{"formula": "Mo (273 to 373 K)", "source": "experimental", "thermal conductivity [W/(m K)]": 128}
{"formula": "Sb (77 K)", "source": "experimental", "thermal conductivity [W/(m K)]": 58}
{"formula": "Ce (Fm-3m, γ, fcc, 298 K)", "source": "experimental", "thermal conductivity [W/(m K)]": 10.9}
{"formula": "Bi (rhombohedral, in the basal plane, 273 K)", "source": "experimental", "thermal conductivity [W/(m K)]": 9.53}